Laboratory data

[experimental] Ti0.948Fe0.052 (Im-3m, bcc (A2)): unit cell = a = 3.27 Å
[experimental] LaRu4P12 (Im-3, filled skutterudite): unit cell = a = 8.056 Å
[experimental] LiCdP (filled zincblende): unit cell = a = 6.087 Å
[experimental] KCa(H3O)3(UO2)((UO2)3(PO4)2O2)2(H2O)8 (phosphuranylite): unit cell = a = 15.899 Å, b = 13.74 Å, c = 17.3 Å
[experimental] Bi2Sr2Nb2.67Zn0.33O12: unit cell = a = 5.528 Å, b = 5.535 Å, c = 33.515 Å
[experimental] Fe2LuH3 (Fd-3m): unit cell = a = 7.691 Å
[experimental] Ni(OH)N3 (C6 type (CdI2), disordered layer stacking, composition approximate): unit cell = a = 3.12 Å, c = 7.2 Å
[experimental] Nb2GaC (P63/mmc): unit cell = a = 3.13 Å, c = 13.56 Å